compound	elastic constant C14 (measured) [GPa]
CaCO3 (R-3c, calcite, 298 K)	-20.85
LiTaO3 (constant electric field, 298 K)	-10.4
Hg (solid, 83 K)	4.7
La3Ga5.5Nb0.5O14 (langasite type)	14.85
Bi (R-3m, α-As type)	7.3
AlPO4 (berlinite)	-12.7
CaCO3 (R-3c, calcite, 298 K)	-20.3
SiO2 (alpha quartz, opposite axis sign convention, c14 taken positive)	18.25
Fe2O3 (hematite)	13
LiNbO3 (constant electric field)	8.12
LiNbO3 (trigonal, 298 K)	8.3
Bi (trigonal, 293 K)	7.2